{"formula": "LiF (1023 K)", "source": "measured", "elastic constant C11 [GPa]": 39.7}
{"formula": "InAs (F-43m, zincblende)", "source": "measured", "elastic constant C11 [GPa]": 84.4}
{"formula": "KCN", "source": "measured", "elastic constant C11 [GPa]": 19.4}
{"formula": "SrO (Fm-3m, NaCl type, adiabatic, 298 K)", "source": "measured", "elastic constant C11 [GPa]": 173}